The band gap is 2.6 eV for RbPb2Nb3O10 and 1.28 eV for YMnO3.